Values from experiment

formula & method & magnetic order \\
\hline
V1.98Fe0.02O3 (57Fe-doped V2O3, low-temperature phase) & experiment & antiferromagnetic \\
Ni75.6Al24.4 (Pm-3m, Cu3Au type) & experiment & ferromagnetic \\